Measured properties

formula, source, refractive index
BaSe (at 589 nm), measured, 2.3
"KH2PO4 (at 200 nm, absolute index, along c, 298 K)", measured, 1.6
"CoSO4(H2O) (at 589 nm, greatest principal value)", measured, 1.7
"KH2PO4 (at 1014 nm, least principal value)", measured, 1.5
"BaMn2FeOSi2O7(OH) (C2/m, at 589 nm, ericssonite, middle principal value)", measured, 1.8
"Mg2Cl(OH)3(H2O)4 (at 589 nm, korshunovskite, middle principal value)", measured, 1.5
"H2O (at 589.3 nm, ice, hexagonal, in the basal plane, 268.65 to 272.15 K)", measured, 1.3
"KH2PO4 (at 546 nm, tetragonal (-42m), in the basal plane)", measured, 1.5
"Y2SiO5 (monoclinic C2/c, along b)", measured, 1.8
"LiBeF3 (at 589 nm, middle principal value)", measured, 1.3
"Mg6Fe2CO3(OH)16(H2O)4 (at 589 nm, sjogrenite, in the basal plane)", measured, 1.6
"K6Gd4(SO4)9(H2O)8 (at 589 nm, middle principal value)", measured, 1.6
"SiO2 (amorphous, film, photo-CVD film grown at 200 C)", measured, 1.5
"KAlSi2O6 (at 589 nm, leucite, middle principal value)", measured, 1.5
GaAs (at 900 nm), measured, 3.6
"CaCO3 (calcite, visible light, exact wavelength uncertain, along c)", measured, 1.5